Experimental results

Al0.75Ga0.25N (film, 8.1e+18 carriers per cm³, n-type, Si-doped) by measurement -> electron mobility 23.3 cm²/(V s)
Xe (solid, drift, 157 K) by measurement -> electron mobility 4500 cm²/(V s)
GaAs (film, MBE-grown epitaxial layer, highest observed, Hall, 77 K) by measurement -> electron mobility 126000 cm²/(V s)
GaAs (n-type bulk, resistivity 173 ohm cm) by measurement -> electron mobility 4400 cm²/(V s)
Si (film, highest value among strongly oriented rf-sputtered films on sapphire) by measurement -> electron mobility 256 cm²/(V s)
GaSb (F-43m, sphalerite, 298 K) by measurement -> electron mobility 4000 cm²/(V s)
Si (Fd-3m, diamond, lattice mobility, 300 K) by measurement -> electron mobility 1350 cm²/(V s)
GaN (film, 2e+17 carriers per cm³, NH3-MBE epilayer about 1 um thick, highest value, background doping, 298 K) by measurement -> electron mobility 300 cm²/(V s)
InAs0.64Sb0.36 (polycrystal, 3.4e+16 carriers per cm³, macrocrystalline, zone refined, 300 K) by measurement -> electron mobility 19800 cm²/(V s)
CdS0.41Te0.59 (film, n-type, co-sputtered, Hall) by measurement -> electron mobility 25.2 cm²/(V s)
GaAs (film, n-type MBE, as grown, Nd 3.03e14 and Na 1.37e14 cm-3, Hall, 77 K) by measurement -> electron mobility 124600 cm²/(V s)
InSe (hexagonal) by measurement -> electron mobility 900 cm²/(V s)
In2O3 (film, 1.8e+20 carriers per cm³, undoped, sprayed film) by measurement -> electron mobility 37 cm²/(V s)
GaP (1e+15 carriers per cm³, undoped, solution-grown, usually compensated, 300 K) by measurement -> electron mobility 75 cm²/(V s)
In0.53Ga0.47As (F-43m, zincblende, 300 K) by measurement -> electron mobility 8450 cm²/(V s)
InP (film, 1.6e+14 carriers per cm³, n-type, VPE-grown, 300 K) by measurement -> electron mobility 5300 cm²/(V s)
ZnO (film, 1e+20 carriers per cm³, n-type, doped with 3% Al) by measurement -> electron mobility 7.2 cm²/(V s)
Ga0.47In0.53As (film, 1.2e+16 carriers per cm³, undoped n-type epitaxial layer on InP, nearly lattice matched, Hall, 300 K) by measurement -> electron mobility 8100 cm²/(V s)
Al0.5Ga0.5Sb (film, 4.1e+17 carriers per cm³, n-type, Te-doped, in the dark, Hall, 300 K) by measurement -> electron mobility 119 cm²/(V s)
TiO2 (I41/amd, anatase) by measurement -> electron mobility 15 cm²/(V s)
Fe2O3 (α (hematite), 1200 K) by measurement -> electron mobility 0.1 cm²/(V s)
Se (amorphous, film, drift) by measurement -> electron mobility 0.0049 cm²/(V s)
ZnO (5e+17 carriers per cm³, n-type, undoped, melt-grown, Hall, 296 K) by measurement -> electron mobility 131.2 cm²/(V s)
TlBr (cubic) by measurement -> electron mobility 30 cm²/(V s)